Experimental results

Task: give the experimental result for Ti (dilute, for U, 1188 to 1473 K).
Answer: activation energy of diffusion 1.28 eV

Task: give the experimental result for Zn (P63/mmc, polycrystal, hcp, for Zn).
Answer: activation energy of diffusion 1.03 eV

Task: give the experimental result for GaAs (for Mn).
Answer: activation energy of diffusion 2.5 eV

Q: What activation energy of diffusion has been measured for Si (substitutional diffusion, intrinsic, for Si)?
A: 4.76 eV.

Task: give the experimental result for Yb (γ (bcc), for Yb).
Answer: activation energy of diffusion 1.255 eV

Q: What activation energy of diffusion has been measured for YBa2Cu3O7 (self-diffusion, oxygen content 7-delta, summary of bulk sample results, for O, along c)?
A: 1.6 eV.

Q: What activation energy of diffusion has been measured for GaAs (for Sn)?
A: 2.7 eV.

Task: give the experimental result for Nb (bcc, dilute limit, highest of three temperature ranges, for H).
Answer: activation energy of diffusion 0.144 eV